Laboratory data

In the laboratory, Hf (P63/mmc, hcp, 423 K) shows a resistivity of 53.6 μΩ cm. According to lab measurements, Na (Im-3m, bcc, 293 K) has a resistivity of 4.69 μΩ cm. According to lab measurements, Cd (P63/mmc, hcp (A3), 273 K) has a resistivity of 7.07 μΩ cm. According to lab measurements, Ag0.85Cd0.15 (293 K) has a resistivity of 4.8 μΩ cm. According to lab measurements, Ti5Si3 (P63/mcm, D8_8, Mn5Si3 type) has a resistivity of 55 μΩ cm. According to lab measurements, W (293 K) has a resistivity of 5.49 μΩ cm. In the laboratory, Au0.558Pd0.442 (polycrystal, 293 K) shows a resistivity of 18.46 μΩ cm. In the laboratory, Cu0.046Ni0.954 (polycrystal, 273 K) shows a resistivity of 11.49 μΩ cm. According to lab measurements, Al (100 K) has a resistivity of 0.47 μΩ cm. In the laboratory, K shows a resistivity of 6.6 μΩ cm. In the laboratory, SnAu (298 K) shows a resistivity of 8 μΩ cm. In the laboratory, Ag0.798Pd0.202 (80 wt% Ag, 273 K) shows a resistivity of 10.01 μΩ cm.